{"formula": "ZrO2 (ceramic, engineering ceramic)", "source": "experimental", "Vickers hardness [kgf/mm²]": 1250}
{"formula": "V3B4 (Cr3B4 type)", "source": "experimental", "Vickers hardness [kgf/mm²]": 2400}
{"formula": "GaP (F-43m, zincblende, microhardness, square-based pyramid)", "source": "experimental", "Vickers hardness [kgf/mm²]": 960}
{"formula": "Ti (polycrystal, high-purity iodide titanium, remelted, worked and annealed)", "source": "experimental", "Vickers hardness [kgf/mm²]": 105}